Experimental results

Experiments find that Y (P63/mmc, hcp, 293 K) has a thermal conductivity of 14.7 W/(m K).
Experiments find that Tb (along a, 298 K) has a thermal conductivity of 9.45 W/(m K).
Experiment gives TaBe12 (polycrystal, 922 K) a thermal conductivity of 28.9 W/(m K).
Experiment gives C (monolayer, graphene, supported on SiO2 substrate) a thermal conductivity of 600 W/(m K).
Experiment gives Cu17.6Fe17.6S32 (I-43m, talnakhite, lattice part, 298 K) a thermal conductivity of 1.45 W/(m K).
Experiments find that LiTaO3 (manufacturer's value) has a thermal conductivity of 4.04 W/(m K).
Experiment gives Ge2Sb2Te5 (amorphous, film, 298 K) a thermal conductivity of 0.18 W/(m K).
Experiment gives SiC (1500 K) a thermal conductivity of 29.9 W/(m K).
Experiments find that ZnO (film, 7.8e+19 carriers per cm³, Al-doped, 595 nm film on fused silica, reduced by grain boundaries, 300 K) has a thermal conductivity of 8.88 W/(m K).
Experiment gives B (300 K) a thermal conductivity of 27 W/(m K).
Experiment gives Cu2SiS3 (H.T., 300 K) a thermal conductivity of 2.3 W/(m K).
Experiment gives Y3Al5O12 (undoped) a thermal conductivity of 10.4 W/(m K).
Experiments find that Re (273 to 373 K) has a thermal conductivity of 46.4 W/(m K).
Experiment gives Te (along c) a thermal conductivity of 3.4 W/(m K).
Experiments find that Co (194 K) has a thermal conductivity of 130 W/(m K).
Experiments find that C (graphite, pyrolytic, in the basal plane, 600 K) has a thermal conductivity of 890 W/(m K).
Experiment gives Ti2AlC (211 MAX phase, 1300 K) a thermal conductivity of 36 W/(m K).
Experiments find that KCl (100 K) has a thermal conductivity of 25 W/(m K).
Experiments find that Rh (273 K) has a thermal conductivity of 151 W/(m K).
Experiment gives Y (300 K) a thermal conductivity of 16.2 W/(m K).
Experiment gives HgTe0.1Se0.9 (F-43m, polycrystal, zincblende, lattice part, 293 K) a thermal conductivity of 1.14 W/(m K).
Experiment gives K2Cr2O7 (heat flow perpendicular to main crystal axis, 273 K) a thermal conductivity of 2.1 W/(m K).
Experiment gives BiSbTe3 (film, across film plane, 50 nm thick, 298 K) a thermal conductivity of 0.36 W/(m K).
Experiments find that HfNiSn (F-43m, half-Heusler, 298 K) has a thermal conductivity of 6.7 W/(m K).
Experiments find that Re (hcp, along c, 800 K) has a thermal conductivity of 55.6 W/(m K).
Experiment gives TiB2 a thermal conductivity of 66.4 W/(m K).
Experiments find that Cu0.581Ni0.419 (293 K) has a thermal conductivity of 22.7 W/(m K).
Experiments find that AlN (ceramic, 5 wt% Y2O3 sintering aid, annealed 30 h at 1800 C, 298 K) has a thermal conductivity of 223 W/(m K).
Experiments find that Ca (373 K) has a thermal conductivity of 192 W/(m K).
Experiment gives Ag (373 K) a thermal conductivity of 409.38 W/(m K).
Experiments find that InSb has a thermal conductivity of 15.5 W/(m K).
Experiment gives Au (99.999% pure, 273 K) a thermal conductivity of 310.52 W/(m K).